- InSb: elastic constant C44 (experimental) 31 GPa
- Cs (Im-3m, bcc, 298 K): elastic constant C44 (experimental) 1.5 GPa
- Li (155 K): elastic constant C44 (experimental) 10 GPa
- MnO (Fm-3m, NaCl structure): elastic constant C44 (experimental) 78 GPa
- FeO (wüstite): elastic constant C44 (experimental) 46 GPa
- LiH (7Li isotope, adiabatic, 298 K): elastic constant C44 (experimental) 43 GPa
- CsBr: elastic constant C44 (experimental) 7.5 GPa
- CsF (Fm-3m, NaCl structure, adiabatic, 298 K): elastic constant C44 (experimental) 7 GPa
- Zn (hcp, lowest temperature with data): elastic constant C44 (experimental) 46 GPa
- LiF: elastic constant C44 (experimental) 63 GPa
- GaAs (cubic, 298 K): elastic constant C44 (experimental) 59 GPa
- Ta (80 K): elastic constant C44 (experimental) 86 GPa
- ZnO (hexagonal, 298 K): elastic constant C44 (experimental) 42 GPa
- LiCl (cubic, 295 K): elastic constant C44 (experimental) 25 GPa
- Ag0.9808Cd0.0192: elastic constant C44 (experimental) 46 GPa
- Ti (73 K): elastic constant C44 (experimental) 50 GPa